Another example is OsAs2, with a band gap of 0.9 eV.

The conduction band of GaAs0.2Sb0.8 lies around 0.68 eV above its valence band.